Reported measurements

Task: give the experimental result for NiO (298 K).
Answer: heat capacity 10.59 cal/(mol K)

Q: What heat capacity has been measured for Bi2S3 (284 to 372 K)?
A: 30.4 cal/(mol K).

Task: give the experimental result for TiB2 (298 K).
Answer: heat capacity 10.551 cal/(mol K)

Task: give the experimental result for Nb2O5 (high-temperature form, 298 K).
Answer: heat capacity 31.57 cal/(mol K)

Q: What heat capacity has been measured for CoSi (293 K)?
A: 10.6 cal/(mol K).

Q: What heat capacity has been measured for Pd (298.15 K)?
A: 6.188 cal/(mol K).

Task: give the experimental result for Na2B4O7 (289 to 371 K).
Answer: heat capacity 47.9 cal/(mol K)

Q: What heat capacity has been measured for Cd (298 K)?
A: 6.197 cal/(mol K).